According to lab measurements, Ge3N4 (α) has a unit cell of a = 8.2 Å, c = 5.93 Å.
According to lab measurements, K2ScFSi4O10 (I4/m, narsarsukite type) has a unit cell of a = 11.21 Å, c = 8.17 Å.
According to lab measurements, USiO4 (I41/amd, coffinite) has a unit cell of a = 6.99 Å, c = 6.26 Å.
According to lab measurements, Cu9Al4 (γ1, cubic) has a unit cell of a = 8.71 Å.
According to lab measurements, SrFe9Al3O19 (powder, M-type hexaferrite) has a unit cell of a = 5.8 Å, c = 22.94 Å.
In the laboratory, PtSi (orthorhombic) shows a unit cell of a = 5.92 Å, b = 5.58 Å, c = 3.6 Å.
In the laboratory, KRb2C60 (polycrystal) shows a unit cell of a = 14.32 Å.
According to lab measurements, La2CaB10O19 has a unit cell of a = 11.04 Å, b = 6.56 Å, c = 9.13 Å.
In the laboratory, Ta2O5 (orthorhombic) shows a unit cell of a = 6.2 Å, b = 40.29 Å, c = 3.89 Å.
In the laboratory, ZnV2O6 shows a unit cell of a = 9.24 Å, b = 3.53 Å, c = 6.57 Å.
In the laboratory, Ag4Zr(S2O7)4 shows a unit cell of a = 18.29 Å, b = 7.04 Å, c = 19.99 Å.
In the laboratory, H0.10WO3 (orthorhombic) shows a unit cell of a = 7.25 Å, b = 7.5 Å, c = 3.84 Å.